formula, source, transverse speed of sound [km/s]
"(Mn0.06Fe0.74Mg0.13Ca0.07)3Al2Si3O12 (Ia-3d, garnet, displacement along [010], along [100])", lab-measured, 4.6